In the laboratory, TmGaZn3O6 (R-3m, (1,3)-type) shows a unit cell of a = 3.357 Å, c = 40.7 Å.
According to lab measurements, MoS2 (P63/mmc, 2H) has a unit cell of a = 3.159 Å.
According to lab measurements, Ti19.03V74.99Fe4.71Zr1.26 (Im-3m, bcc, main phase of as-cast two-phase alloy, composition by EDS) has a unit cell of a = 3.076 Å.
In the laboratory, BaHCl (P4/nmm, PbFCl type) shows a unit cell of a = 4.399 Å, c = 7.188 Å.
In the laboratory, Zn0.98Ti0.02O (P63mc, powder, wurtzite, nominal composition, Zn2TiO4 second phase reported in samples) shows a unit cell of c = 5.213 Å.
In the laboratory, Th4(PO4)4P2O7 (powder, α, orthorhombic, 573 K) shows a unit cell of a = 21.206 Å, b = 6.657 Å, c = 7.057 Å.
In the laboratory, CsF (rock-salt) shows a unit cell of a = 6.02 Å.
In the laboratory, Tb2(SO4)3(H2O)8 (monoclinic) shows a unit cell of a = 13.502 Å, b = 6.751 Å, c = 18.279 Å.
According to lab measurements, Fe4As2O11 (angelellite) has a unit cell of a = 5.03 Å, b = 6.49 Å, c = 7.11 Å.
In the laboratory, MnAl2O4 (Fd-3m, spinel) shows a unit cell of a = 8.277 Å.
According to lab measurements, InYS3 (α) has a unit cell of a = 11.4 Å, b = 19.8 Å.
In the laboratory, AlN (P63mc, wurtzite) shows a unit cell of a = 3.104 Å, c = 4.965 Å.
According to lab measurements, GdInO3 (orthorhombic) has a unit cell of a = 5.548 Å, b = 5.842 Å, c = 8.071 Å.
According to lab measurements, Sn (Fd-3m, α, diamond, phase stable below 13 C) has a unit cell of a = 6.489 Å.
According to lab measurements, NaSb5O8 has a unit cell of a = 9.638 Å, b = 7.291 Å, c = 7.172 Å.
According to lab measurements, Y (P63/mmc, α-Y, Mg type) has a unit cell of a = 3.648 Å, c = 5.732 Å.